Experimental results

Q: What optical gap has been measured for TiO2 (I41/amd, film, anatase, on quartz, annealed in air at 500 °C, optical transmission and reflection)?
A: 3.5 eV.

Q: What optical gap has been measured for ZnO (film, undoped, spray-deposited)?
A: 3.3 eV.

Q: What optical gap has been measured for Si (amorphous, film, hydrogenated, 5-10% H)?
A: 1.7 eV.

Task: give the experimental result for CdS (film, hexagonal, chemical bath film, Cu-coated, annealed in air at 200 C, Cu-diffused, transmittance derivative).
Answer: optical gap 2.6 eV

Task: give the experimental result for PbS (film, direct, epitaxial film, optical absorption, 373 K).
Answer: optical gap 0.5 eV

Task: give the experimental result for CdO (polycrystal, indirect, degenerate n-type, annealed at 800 C, Burstein shifted, photocurrent spectroscopy).
Answer: optical gap 1.1 eV

Task: give the experimental result for CdS (P63mc, film, wurtzite, direct allowed transition, optical transmission).
Answer: optical gap 2.4 eV

Q: What optical gap has been measured for CdO (film, direct, screen-printed film, diffuse reflectance Tauc plot)?
A: 2.4 eV.